GaAs (acceptor, for Cr, 300 K) | lab-measured | defect level above the valence band 0.81 eV
Si (donor, interstitial, for Fe) | lab-measured | defect level above the valence band 0.38 eV
Si (substitutional, for Au) | lab-measured | defect level above the valence band 0.34 eV
Ge (acceptor, for Cd, 300 K) | lab-measured | defect level above the valence band 0.06 eV
CuInSe2 (film, near-conduction-band trap, attributed to divacancy, optical threshold, for Se-Cu divacancy) | lab-measured | defect level above the valence band 0.87 eV
GaN (transition level of YL band defect, hole trap H1, for C_N-O_N complex) | lab-measured | defect level above the valence band 0.85 eV
Si (acceptor, for V) | lab-measured | defect level above the valence band 0.4 eV
Si (donor, for Au) | lab-measured | defect level above the valence band 0.36 eV